{"formula": "BiPO4 (monoclinic)", "source": "measured", "standard entropy [J/(mol K)]": 123}
{"formula": "BiCl3", "source": "measured", "standard entropy [J/(mol K)]": 177}
{"formula": "Al(OH)3 (298 K)", "source": "measured", "standard entropy [J/(mol K)]": 71}
{"formula": "MgAl2(PO4)2(OH)2 (lazulite, synthetic, heat capacity extrapolated below 35 K, 298 K)", "source": "measured", "standard entropy [J/(mol K)]": 204}
{"formula": "Na2UO4 (α, 298.15 K)", "source": "measured", "standard entropy [J/(mol K)]": 166}
{"formula": "Ca4Al2(SO4)(OH)12(H2O)8 (AFm, 298 K)", "source": "measured", "standard entropy [J/(mol K)]": 961}
{"formula": "BeCl2 (beta, 298 K)", "source": "measured", "standard entropy [J/(mol K)]": 76}
{"formula": "Ca3(PO4)2 (whitlockite, 298 K)", "source": "measured", "standard entropy [J/(mol K)]": 236}
{"formula": "CaSiO3 (triclinic, 298 K)", "source": "measured", "standard entropy [J/(mol K)]": 82}
{"formula": "P4S10 (298 K)", "source": "measured", "standard entropy [J/(mol K)]": 382}
{"formula": "YbCl2 (orthorhombic)", "source": "measured", "standard entropy [J/(mol K)]": 134}
{"formula": "CaSO4(H2O)2 (gypsum, 298 K)", "source": "measured", "standard entropy [J/(mol K)]": 194}
{"formula": "Na2O (298 K)", "source": "measured", "standard entropy [J/(mol K)]": 75}
{"formula": "FeO (298 K)", "source": "measured", "standard entropy [J/(mol K)]": 59}
{"formula": "Al2SiO5 (Pnnm, andalusite, assessed for consistency with phase equilibria, 298 K)", "source": "measured", "standard entropy [J/(mol K)]": 91}
{"formula": "NpO2 (298.15 K)", "source": "measured", "standard entropy [J/(mol K)]": 80}